Laboratory data

| formula | effective paramagnetic moment [μB], measured |
|---|---|
| K4Fe(CN)6 (low spin, for Fe, 300 K) | 0.35 |